CeO2 (effective work function at T, 1800 K) was studied experimentally, and its work function equals 2.75 eV.

As measured, MoSe2 ((0001) face, n-type, cleaved in UHV) is found to have a work function of 4.6 eV.

TiO2 ((100) face, polished and annealed, (1x3) reconstructed) was studied experimentally, and its work function equals 5.7 eV.

As measured, Mo is found to have a work function of 4.6 eV.

Au was studied experimentally, and its work function equals 5.37 eV.

As measured, Ir (Richardson value) is found to have a work function of 5.27 eV.

Yb2O3 (apparent (Richardson) work function) was studied experimentally, and its work function equals 2.7 eV.

C ((100) face, diamond) was studied experimentally, and its work function equals 3.7 eV.

SrB6 (effective, with Richardson constant 0.14 A/cm2/K2) was studied experimentally, and its work function equals 2.67 eV.

As measured, ZnO ((000-1) face, polished and annealed) is found to have a work function of 4.6 eV.

Ag (average over surfaces) was studied experimentally, and its work function equals 4.46 eV.

As measured, Rb (photoelectric, photocathode table) is found to have a work function of 2.1 eV.

Re was studied experimentally, and its work function equals 5.1 eV.

Fe2B was studied experimentally, and its work function equals 3.3 eV.

Cu was studied experimentally, and its work function equals 4.5 eV.

Ti (polycrystal, preferred literature value) was studied experimentally, and its work function equals 4.1 eV.